Laboratory data

- Ge (film, approximate, at midpoint of transparency range): refractive index (experimental) 4.2
- GaAs (at wavelength near the band-gap wavelength, 298 K): refractive index (experimental) 3.6
- GaAs (at 8000 nm): refractive index (experimental) 3.284
- FeSO4(OH)(H2O)2 (at 589 nm, parabutlerite): refractive index (experimental) 1.663
- Ca4Al6Si6O24CO3 (at 589 nm, meionite, greatest principal value): refractive index (experimental) 1.595
- Mg2SiO4 (at 589 nm, least principal value): refractive index (experimental) 1.636
- K2MoOS3(KCl) (at 1320 nm, along c, 298 K): refractive index (experimental) 1.87
- As10Ge30S60 (amorphous, film, at 632.8 nm, after halogen lamp exposure): refractive index (experimental) 2.226
- NaCl (Fm-3m, at 70000 nm, rock salt): refractive index (experimental) 4.2
- LaCl3 (at 350 nm, Ce-doped): refractive index (experimental) 1.9
- CuSeO4(H2O)5 (P-1, at 589 nm, triclinic): refractive index (experimental) 1.565
- SbI3 (at 671 nm, hexagonal, along c): refractive index (experimental) 2.36
- ZnSe (infrared optical material): refractive index (experimental) 2.4
- Ca2MnAl2BSi4O15(OH) (at 589 nm, axinite, Mn end-member, middle principal value): refractive index (experimental) 1.685
- Ca3Cr2Si3O12 (at 589 nm, uvarovite): refractive index (experimental) 1.86
- CaF2 (Fm-3m, at 589 nm, fluorite): refractive index (experimental) 1.436
- AlN (polycrystal, at 250 nm): refractive index (experimental) 2.2
- Y3Al5O12 (Ia-3d, garnet, Nd-doped): refractive index (experimental) 1.81
- AgSi2AlO6(H2O) (at 589 nm): refractive index (experimental) 1.56
- SrCO3 (Pnma, at 589 nm, strontianite, least principal value): refractive index (experimental) 1.517
- TlCl (high-frequency electronic limit, n infinity): refractive index (experimental) 2.136
- NiCl2(H2O)6 (at 589 nm, nickelbischofite, single value for biaxial crystal): refractive index (experimental) 1.617
- MgO (film): refractive index (experimental) 1.7
- LiAlO2 (at 633 nm, γ, in the basal plane): refractive index (experimental) 1.6197